compound	superconducting temperature (experimental) [K]
InNb3 (Pm-3n, A15, prepared at high pressure and temperature)	9.2
Re0.76V0.24	4.52
BiNi0.5Rh0.5	3
TlBa2CaCu2O7 (quenched, oxygen loss about 0.03 per formula, maximum)	110
YBa2Cu3O6.75 (film, onset, epitaxial film on MgO(100), oxygen content 6.7-6.8)	92
FeSe (monolayer, single layer on SrTiO3, interface-enhanced)	65
Hg0.8Cr0.2Ba2Ca2Cu3O8.1 (1223, after annealing, midpoint, nominal composition before annealing)	104
Mo3Ga (Pm-3n, A15, highest reported, composition may deviate from 3:1)	0.76
MoN (hexagonal, synthesised at 4 GPa, 1000 C)	14.8
ErBa2Cu3O7 (average of several reports)	90.7
YBa2Cu3O6.75 (film, zero resistance, epitaxial film on MgO(100), oxygen content 6.7-6.8)	82
YBa2Cu3O7 (film, on Ag-buffered stainless steel)	84